{"formula": "CaF2 (Fm-3m, fluorite, approximate value)", "source": "measured", "Knoop hardness [kgf/mm²]": 200}
{"formula": "LiNbO3 ((001) face, 50 g load)", "source": "measured", "Knoop hardness [kgf/mm²]": 570}
{"formula": "Au (film, soft gold contact finish, 25 g load)", "source": "measured", "Knoop hardness [kgf/mm²]": 90}
{"formula": "NaF (Fm-3m)", "source": "measured", "Knoop hardness [kgf/mm²]": 60}
{"formula": "UO2 (293 K)", "source": "measured", "Knoop hardness [kgf/mm²]": 600}
{"formula": "TiB2 (hexagonal)", "source": "measured", "Knoop hardness [kgf/mm²]": 3500}
{"formula": "GaP", "source": "measured", "Knoop hardness [kgf/mm²]": 950}
{"formula": "VC (typical value)", "source": "measured", "Knoop hardness [kgf/mm²]": 2660}
{"formula": "B (β)", "source": "measured", "Knoop hardness [kgf/mm²]": 3400}
{"formula": "WC (hexagonal, 273 to 873 K)", "source": "measured", "Knoop hardness [kgf/mm²]": 1900}
{"formula": "Cu (ball formed from bonding wire)", "source": "measured", "Knoop hardness [kgf/mm²]": 50}